Measurements on Cs2MnF5(H2O) (for Mn, 300 K) yield an effective paramagnetic moment of 4 μB.

Measurements on Pb0.92Mn0.08Te (Fm-3m, NaCl type, Curie-Weiss fit 300-650 K, for Mn) yield an effective paramagnetic moment of 4.9 μB.